## InAs (for Mg)
Experimental results
activation energy of diffusion: 1.2 eV

## Si (neutral defect component, equilibrium, for Sb)
Experimental results
activation energy of diffusion: 3.6 eV

## NaCl (for Cl, 573 to 973 K)
Experimental results
activation energy of diffusion: 2.2 eV

## Ge (for Bi)
Experimental results
activation energy of diffusion: 2.5 eV

## Fe91Zr9 (amorphous, relaxed amorphous alloy, for Fe)
Experimental results
activation energy of diffusion: 1.5 eV

## Si (for Si, 1473 to 1673 K)
Experimental results
activation energy of diffusion: 4.8 eV

## Si (annealed with crushed silicon getter, for Si, 1028 to 1098 K)
Experimental results
activation energy of diffusion: 4.7 eV

## AgCl (for Ag, 473 to 673 K)
Experimental results
activation energy of diffusion: 1 eV

## Cu (self-diffusion, without dislocation short-circuit contribution, for Cu)
Experimental results
activation energy of diffusion: 2.1 eV

## Fe (α, bcc, for C, 223 to 473 K)
Experimental results
activation energy of diffusion: 0.83 eV

## Si (electronically intrinsic, from modelling measured B profiles, for B)
Experimental results
activation energy of diffusion: 3.5 eV

## SrF2 (for Sr, 1273 to 1473 K)
Experimental results
activation energy of diffusion: 4.3 eV

## LiNbO3 (for Ti, along c)
Experimental results
activation energy of diffusion: 3 eV

## Ge (for Cu)
Experimental results
activation energy of diffusion: 0.18 eV

## GaAs (2e+18 carriers per cm³, n-type starting material, excess As pressure, for Sn, 1123 to 1373 K)
Experimental results
activation energy of diffusion: 1.9 eV

## Rb (Im-3m, bcc, for Rb)
Experimental results
activation energy of diffusion: 0.41 eV